Bandgap
- K2Ag2GeSe4: 2.0 eV
- Ag2S (monoclinic): 1.0 eV